Laboratory data

Measurements on Fe1.9Cr1.1O4 (Fd-3m, spinel) yield a Curie temperature of 200 °C.
By experiment, one obtains for Ni50.3Mn28.5Ga21.2 a Curie temperature of 97 °C.
By experiment, one obtains for Fe3B a Curie temperature of 540 °C.
By experiment, one obtains for Cu2MnAl (Heusler alloy) a Curie temperature of 330 °C.